Reported measurements

Task: give the experimental result for DyFeB4 (YCrB4 type, 298 K).
Answer: unit cell a = 5.885 Å, b = 11.38 Å, c = 3.403 Å

Task: give the experimental result for YBa2Cu3O7 (orthorhombic).
Answer: unit cell a = 3.822 Å, b = 3.891 Å, c = 11.677 Å

Q: What unit cell has been measured for NdPdTl (P-62m, Fe2P type)?
A: a = 7.812 Å, c = 3.903 Å.

Q: What unit cell has been measured for Cs4Ni(N3)6(H2O)2?
A: a = 6.995 Å, b = 11.162 Å, c = 12.489 Å.

Task: give the experimental result for NaAmF4 (P-6, hexagonal, low-temperature).
Answer: unit cell a = 6.109 Å, c = 3.731 Å

Task: give the experimental result for FeF3 (R-3c, VF3 type).
Answer: unit cell a = 5.205 Å, c = 13.321 Å

Task: give the experimental result for Mg2Pb (Fm-3m).
Answer: unit cell a = 6.86 Å

Task: give the experimental result for CaTiSiO5 (powder, sphene (titanite), natural crystal).
Answer: unit cell a = 6.558 Å, b = 8.718 Å, c = 7.45 Å

Q: What unit cell has been measured for La1.5Ca0.5Co0.97Cr0.03O4 (charge-order cell a_co, nominal composition, approximate)?
A: a = 5.436 Å.

Q: What unit cell has been measured for AlPO4 (P6/mcc, AFI (AlPO4-5), microporous zeolite-like framework)?
A: a = 13.7 Å, c = 8.4 Å.

Q: What unit cell has been measured for CaSi (CrB type (Bf))?
A: a = 4.59 Å, b = 10.795 Å, c = 3.91 Å.

Task: give the experimental result for Mo (99.9935% purity, 298 K).
Answer: unit cell a = 3.147 Å